Values from experiment

compound, source, linear thermal expansion coefficient [10⁻⁶/K]
"Pu (ε, 753 to 913 K)", measured, 28.3
"Al2O3 (ceramic, 99.5% Al2O3, 293 to 1273 K)", measured, 8.3
"Ti2AlN (H phase, along c)", measured, 9.3
NiO (523 K), measured, 15
"Al2O3 (R-3c, ceramic, corundum, sintered corundum, 293 to 1073 K)", measured, 8
"Al2O3 (ceramic, 99.5% pure, 298 to 1273 K)", measured, 8.3
ZnTe (300 K), measured, 8.5
"GaAs (F-43m, zincblende, 300 K)", measured, 6.05
"Zn (hcp, along a, 293 to 523 K)", measured, 14.3
"Al2O3 (R-3c, sapphire)", measured, 5.6
"Mo2C (β, 298 to 773 K)", measured, 5.48
"Ni (film, average for polycrystalline thin film)", measured, 13.4
"Au0.398Pt0.602 (composition converted from wt%, 1073 K)", measured, 13.37
"B2O3 (amorphous, glass with 0.01 mol% Na2O, 77 to 298 K)", measured, 14
Cr3C2 (295 to 1273 K), measured, 9.9
"MgO (powder, coarse-grained sample, 453 K)", measured, 13.6
"Be (along c, 900 K)", measured, 16.5
"CoF2 (P42/mnm, rutile, along c, 298 K)", measured, 3.9
"LiAlSi2O6 (spodumene, along b, 297 to 1033 K)", measured, 11.1
Na6Si8O19 (amorphous), measured, 13.6
"ZnCO3 (R-3c, calcite type, in the basal plane, 298 K)", measured, 9.07
HfC (293 to 3173 K), measured, 8
Re (293 K), measured, 5.9
"Al2O3 (R-3c, sapphire, along a)", measured, 6.062
"CaCO3 (R-3c, calcite type, in the basal plane, 298 K)", measured, -3.68
Lu2W3O12 (298 K), measured, -6.8
InN (along a), measured, 4
Mo5Si3, measured, 6.7
"Zr2Be17 (mean, 80-1800 F, 300 to 1255 K)", measured, 13.5
"Zn (linear coefficient at 0 C, 273 K)", measured, 27.4
"ZnS (F-43m, zincblende, 300 K)", measured, 6.2
"Si3N4 (ceramic, substrate ceramic)", measured, 3